Mo0.6Re0.4 (α-Mo structure (bcc), bulk alloy, approximate composition at phase boundary, maximum Tc) | measured | superconducting temperature 12 K
Cu33Zr67 (amorphous, metallic glass) | measured | superconducting temperature 2.38 K
Bi2Sr2Ca4Cu5O14 (film, Bi-2245, zero resistance) | measured | superconducting temperature 30 K
Hg3Mg5 (D8_8 (Mn5Si3 type)) | measured | superconducting temperature 0.48 K
NbN (Fm-3m, film, B1, specimen 23, transition 16.00-16.30 K) | measured | superconducting temperature 16.15 K
Re3V (P42/mnm, D8b) | measured | superconducting temperature 6.26 K
LaMo6Se8 (R-3, Chevrel (PbMo6S8 type)) | measured | superconducting temperature 11.4 K
TiN | measured | superconducting temperature 4.8 K